Measured properties

compound & method & superconducting temperature [K] \\
\hline
ErRh4B4 (upper transition, zero field; reentrant, normal again below about 0.9 K) & experiment & 8.7 \\
HgBa2CaCu2O6 (annealed in O2, maximum value) & experiment & 127 \\
Ti20Nb50V30 (polycrystal, annealed 1000 C, cold rolled 15:1) & experiment & 8.5 \\
Nb0.552N0.448 (44.8 at.% N, nitrided layer on Nb rod) & experiment & 13.25 \\